Measured properties

compound	density (measured) [g/cm³]
Pb2(UO2)3(PO4)2(OH)4(H2O)3 (dumontite)	5.65